Laboratory data

In the laboratory, In2Bi (hexagonal, 295 K) shows a hole mobility of 360 cm²/(V s).